Reported measurements

According to lab measurements, AlAs (F-43m, zincblende) has a bulk modulus of 77.9 GPa.
According to lab measurements, GaN (P63mc, wurtzite) has a bulk modulus of 195 GPa.
In the laboratory, UO2 (uraninite, isothermal) shows a bulk modulus of 207 GPa.
In the laboratory, Ho2O3 (C-type cubic, B0' = 4.8) shows a bulk modulus of 206 GPa.
According to lab measurements, Al (fcc, adiabatic) has a bulk modulus of 73.5 GPa.
According to lab measurements, Mg2GeO4 has a bulk modulus of 179 GPa.
According to lab measurements, Si (Fd-3m, diamond, from single-crystal elastic constants) has a bulk modulus of 98.6 GPa.
According to lab measurements, Pb0.851Tl0.149 (from single-crystal elastic constants, 296 K) has a bulk modulus of 42.8 GPa.
According to lab measurements, Mg0.88Fe0.12SiO3 (powder, perovskite) has a bulk modulus of 266 GPa.
According to lab measurements, AgI (bcc, from elastic constants, 613 K) has a bulk modulus of 13.5 GPa.
According to lab measurements, V2O3 (R-3c, α-Al2O3 type (trigonal), adiabatic, Hill average, 298 K) has a bulk modulus of 170.4 GPa.
According to lab measurements, MgO has a bulk modulus of 162.3 GPa.